[experimental] Ti (commercially pure, 298 K): heat capacity = 25.4 J/(mol K)
[experimental] C (Fd-3m, diamond): heat capacity = 6.57 J/(mol K)
[experimental] CaF2 (273 K): heat capacity = 66.03 J/(mol K)
[experimental] SnO (tetragonal, 298 K): heat capacity = 44.3 J/(mol K)
[experimental] LaF3 (298 K): heat capacity = 90.29 J/(mol K)
[experimental] P (298 K): heat capacity = 22.9 J/(mol K)
[experimental] NaOH (298 K): heat capacity = 59.45 J/(mol K)
[experimental] PbCl2 (298 K): heat capacity = 75.52 J/(mol K)
[experimental] CdO (cubic): heat capacity = 43.4 J/(mol K)
[experimental] K2Ti6O13 (300 K): heat capacity = 416 J/(mol K)
[experimental] Ga (A11): heat capacity = 26.07 J/(mol K)
[experimental] AlN (300 K): heat capacity = 29.08 J/(mol K)
[experimental] BeO (ceramic, 99.5% BeO, density 2.87 g/cm3, 298 K): heat capacity = 26.2 J/(mol K)
[experimental] Sm2(SO4)3(H2O)8 (C2/c, monoclinic, 298 K): heat capacity = 606.8 J/(mol K)
[experimental] Ge (298 K): heat capacity = 23.43 J/(mol K)
[experimental] MgF2 (298 K): heat capacity = 62 J/(mol K)
[experimental] S (monoclinic, mean over range, 273 to 325 K): heat capacity = 24.3 J/(mol K)
[experimental] ReO3 (298 K): heat capacity = 74.4 J/(mol K)
[experimental] Re (293 K): heat capacity = 25.1 J/(mol K)
[experimental] AlN (P63mc, wurtzite, 298 K): heat capacity = 30.1 J/(mol K)
[experimental] MnSiO3 (300 K): heat capacity = 82.2 J/(mol K)
[experimental] Ru (298 K): heat capacity = 23 J/(mol K)
[experimental] SiO2 (P42/mnm, stishovite, assessed from experimental data, 298 K): heat capacity = 42.2 J/(mol K)
[experimental] In: heat capacity = 27.3 J/(mol K)